When MnTe (B8) is measured, the optical gap is 1.3 eV.
When NaTaO3 (powder, sol-gel, heat treated at 800 °C, UV-Vis absorption edge extrapolation) is measured, the optical gap is 4.0 eV.
When In2O3 (Ia-3, film, cubic bixbyite, direct, nanocrystalline film, Tauc plot) is measured, the optical gap is 3.7 eV.
When Ga2Se3 (α, indirect, disordered vacancies, photoacoustic and optical absorption, 298 K) is measured, the optical gap is 2.1 eV.
When LiF (room-temperature transmission cutoff, 298 K) is measured, the optical gap is 11.9 eV.
When Rb3Ta2AsS11 (Cc, powder, electronic absorption spectroscopy) is measured, the optical gap is 2.2 eV.
Researchers measured Zn3As2 (tetragonal, p-type, optical absorption, 297 K) and found that its optical gap is 0.9 eV.
Researchers measured ZnO (P63mc, film, wurtzite, direct allowed, ALD film grown at 100 C, Zn-rich, Tauc plot, 298 K) and found that its optical gap is 3.3 eV.